By experiment, one obtains for Fe3(PO4)2(H2O)8 (at 589 nm, vivianite, least principal value) a refractive index of 1.6.
By experiment, one obtains for KAl2(PO4)2(OH)(H2O)2 (at 589 nm, middle principal value) a refractive index of 1.5.
By experiment, one obtains for Al4Fe3(OH)6(PO4)4(H2O)2 (at 589 nm, least principal value) a refractive index of 1.6.
Measurements on As40S60 (amorphous, film, at 632.8 nm, before light exposure, film under 100 nm thick) yield a refractive index of 2.5.
By experiment, one obtains for BeAl(SiO4)(OH) (at 589 nm, euclase, single value) a refractive index of 1.7.
Measurements on SiC (F-43m, at 589 nm, β, cubic) yield a refractive index of 2.6.
By experiment, one obtains for LiF (film, mean over transparent range 0.13-12 um) a refractive index of 1.4.
Measurements on Bi3O(PO4)2OH (at 589 nm, least principal value) yield a refractive index of 2.1.